Values from experiment

Measurements on AlN (film) yield a static permittivity of 10.5.
By experiment, one obtains for SiO2 (amorphous, at 1 MHz, low-hydroxyl higher-alkali silica, 573 K) a static permittivity of 3.96.
By experiment, one obtains for BaF2 (cubic, at 2 MHz) a static permittivity of 7.33.
Measurements on ZrSiO4 (I41/amd, zircon, at 100 MHz, same value parallel and perpendicular to c, 290 to 295 K) yield a static permittivity of 12.
Measurements on Pb(Ti0.48Zr0.52)O3 (ceramic, poled, along poling axis, constant strain (clamped)) yield a static permittivity of 399.
Measurements on Pb(Mg0.25Nb0.5Ti0.25)O3 (ceramic, free (constant stress), along poling direction) yield a static permittivity of 1167.
Measurements on MgAl2O4 (Fd-3m, spinel, at 1 MHz) yield a static permittivity of 8.
Measurements on NaSr2Nb5O15 (orthorhombic, along c, 298 K) yield a static permittivity of 2000.
Measurements on SiO2 (amorphous, fused silica, constant from 100 Hz to 10 GHz, 298 K) yield a static permittivity of 3.78.
By experiment, one obtains for Na2Mo2O7 (ceramic, microwave, conventionally sintered, 97% dense) a static permittivity of 12.6.
By experiment, one obtains for Pb3MgNb2O9 (297 K) a static permittivity of 10000.
Measurements on Pb0.9Bi0.1ZrO3 (ceramic) yield a static permittivity of 430.
By experiment, one obtains for NaNO2 (orthorhombic, eps22, unclamped, along axis 2) a static permittivity of 5.5.
Measurements on CaAl0.5Ta0.5O3 (ceramic, microwave frequency) yield a static permittivity of 20.
By experiment, one obtains for TiO2 (ceramic, at 6 GHz, commercial grade D-100, 298 K) a static permittivity of 96.
Measurements on Sr0.25Ba0.75Nb2O6 (at 15 MHz, along c) yield a static permittivity of 118.